Measurements on Na2SO4(H2O)10 (mirabilite) yield a density of 1.5 g/cm³.
Measurements on Fe0.93O (Fm-3m, rock salt) yield a density of 5.7 g/cm³.
By experiment, one obtains for CdSm2Se4 (I-43d, Th3P4 type) a density of 6.8 g/cm³.
Measurements on BaTiO3 (tetragonal) yield a density of 6 g/cm³.
By experiment, one obtains for MgAl2O4 (spinel, natural gemstone, specific gravity) a density of 3.6 g/cm³.
Measurements on Sb2S3 (Pnma, orthorhombic) yield a density of 4.6 g/cm³.
Measurements on DyCl3 (273 K) yield a density of 3.7 g/cm³.
Measurements on KO2 (α, tetragonal) yield a density of 2.2 g/cm³.
Measurements on ZnGeP2 yield a density of 4.1 g/cm³.
By experiment, one obtains for AgGaGe2S6 (orthorhombic) a density of 3.7 g/cm³.
Measurements on Si3N4 (discontinuous fibre) yield a density of 3.2 g/cm³.
By experiment, one obtains for HgIn2Te4 a density of 6.3 g/cm³.
Measurements on CaYb2S4 (Pnma, Yb3S4 type) yield a density of 5.4 g/cm³.
Measurements on Nd (P63/mmc, α-La type, 298 K) yield a density of 7 g/cm³.
Measurements on NiTe2 (P-3m1, CdI2 type) yield a density of 7.7 g/cm³.
Measurements on Ge10As40Se50 (amorphous) yield a density of 4.5 g/cm³.
Measurements on Eu3O4Br (orthorhombic) yield a density of 6.8 g/cm³.
Measurements on LuF3 (orthorhombic) yield a density of 8.4 g/cm³.
Measurements on Au0.831Ag0.169 yield a density of 18 g/cm³.
By experiment, one obtains for AgFe3(SO4)2(OH)6 (R3m, argentojarosite, natural material) a density of 3.7 g/cm³.
By experiment, one obtains for Mg5(CO3)4(OH)2(H2O)4 (monoclinic) a density of 2.3 g/cm³.
By experiment, one obtains for K4Ca(Mo7O24)(H2O)7 (P21/c) a density of 3.2 g/cm³.
By experiment, one obtains for Ca2FeSi2O7 (ferroåkermanite) a density of 3.2 g/cm³.
Measurements on CaAl2Si2O8 (anorthite, initial bulk density of shock-wave sample) yield a density of 2.8 g/cm³.